Reported measurements

compound, source, density [g/cm³]
"NaAlSiO4 (high carnegeite, cubic, 1023 K)", experimental, 2.401
"Fe3O4 (magnetite, approximate specific gravity of mineral)", experimental, 5.2
Zn3P2 (tetragonal), experimental, 4.54
KCl (298 K), experimental, 1.988
RbTiOPO4, experimental, 3.64
"Hg3S2Cl2 (α (corderoite), body-centred cubic, from X-ray cell)", experimental, 6.9
"Ce4B2N5 (monoclinic, calculated from X-ray cell)", experimental, 7.03
"PuNi4 (C2/m, PuNi4 type, monoclinic)", experimental, 11.3
"NiAs2 (Pbca, pararammelsbergite, calculated from cell)", experimental, 7.24
"Ca3N2 (cubic, 298 K)", experimental, 2.67
Al6Si2O13, experimental, 3.17
RbIO4 (289 K), experimental, 3.918